Rb2AmF6 (least principal value) | lab-measured | refractive index 1.495
PbSO4 (at 486.1 nm, anglesite, F line, least principal value, 293 K) | lab-measured | refractive index 1.8955